Experimental results

- Sr(Gd0.5Nb0.5)O3 (ceramic, at microwave frequency): static permittivity (experimental) 34
- Si3N4 (amorphous, approximate value): static permittivity (experimental) 7.5
- Si4Al2O2N6 (ceramic, β): static permittivity (experimental) 7.72
- GaAs (cubic, clamped): static permittivity (experimental) 12.5
- NH4H2PO4 (tetragonal (-42m), along c): static permittivity (experimental) 16
- BeO (ceramic, at 1 MHz, dense ceramic, 298 K): static permittivity (experimental) 7
- MgSO4(H2O)7 (along optical axis of greatest refractive index): static permittivity (experimental) 8.28
- AlP (approximate value): static permittivity (experimental) 10.2
- LiNbO3 (clamped, constant strain, in the basal plane): static permittivity (experimental) 43.9
- AlN (ceramic, 220 W/m/K grade substrate): static permittivity (experimental) 8.5
- NH4H2PO4 (paraelectric, point group -42m, unclamped (constant stress), along c): static permittivity (experimental) 15
- ZnO (unclamped, in the basal plane): static permittivity (experimental) 8.67
- ZnO (in the basal plane): static permittivity (experimental) 7.65
- BaTiO3 (eps33, constant stress, poled): static permittivity (experimental) 1900
- InN (P63mc, wurtzite, in the basal plane, 300 K): static permittivity (experimental) 13.1
- HfO2 (approximate, gate dielectric): static permittivity (experimental) 25